compound	formation enthalpy (experimental) [kcal/mol]
Sb2O4	-210
CeO2 (Fm-3m, CaF2 type, 298 K)	-260
KAlH4 (crystalline, 298 K)	-40
AlF3 (298 K)	-361
NaS2 (298 K)	-49
MnO (manganosite, 298 K)	-92
CaI2 (298 K)	-128
TaC0.99 (contains small unknown amount of dissolved oxygen)	-36
SbCl3 (298 K)	-91
BaO (heat of oxidation per mole of metal)	-133
MoS3 (298 K)	-61
NH2OH(H2SO4) (298 K)	-245
CsI (298 K)	-84
P4S3 (298 K)	-37
ZrF4 (298 K)	-445
SiC (α-hexagonal, 298 K)	-17
Mo5Si3 (298 K)	-74
CaSO4 (α-soluble form, 298 K)	-341
NaBr (Fm-3m, rock salt)	-87
CoBr2 (298 K)	-53
InP (F-43m, sphalerite, 298 K)	-22
VCl2 (298 K)	-110
Mn(OH)2 (precipitated, 298 K)	-167
CaO (298 K)	-151